composition & method & cohesive energy [kJ/mol] \\
\hline
Ti (hcp, atomisation enthalpy at 298 K, 298 K) & experiment & 471 \\
W & experiment & 850 \\
Be (enthalpy of atomisation at 298 K, not 0 K, 298 K) & experiment & 324 \\
Ti (atomisation enthalpy at 298 K from standard-state element, 298 K) & experiment & 473 \\
Na (enthalpy of atomization) & experiment & 107 \\
W (Im-3m, bcc, heat of sublimation at 298 K, 298 K) & experiment & 860 \\
P (atomisation enthalpy at 298 K from standard-state element, 298 K) & experiment & 316 \\
Cu (heat of atomization) & experiment & 341 \\
Tb (enthalpy of formation of the gas at 298 K, 298 K) & experiment & 389 \\
Si (enthalpy of atomization at 25 C, 298 K) & experiment & 456 \\
Rb (Im-3m, bcc, heat of sublimation) & experiment & 86 \\
La & experiment & 430 \\
Tc (sublimation enthalpy at 298.15 K, 298 K) & experiment & 661 \\
Au (atomization enthalpy at 0 K, 0 K) & experiment & 368 \\
Si (atomisation enthalpy at 298 K, 298 K) & experiment & 450 \\
Au (standard atomisation enthalpy) & experiment & 369 \\
Tm (enthalpy of sublimation at 298 K, 298 K) & experiment & 232 \\
Li (enthalpy of sublimation) & experiment & 159 \\
W (standard enthalpy of atomisation) & experiment & 837 \\
As (standard sublimation enthalpy, 298 K) & experiment & 302 \\
Au (standard enthalpy of atomisation at 298 K, 298 K) & experiment & 368 \\
Pt (heat of sublimation, 298 K) & experiment & 565 \\
U (atomisation enthalpy at 298 K, from standard state, 298 K) & experiment & 527 \\
Ga (enthalpy of atomization at 25 °C, 298 K) & experiment & 272 \\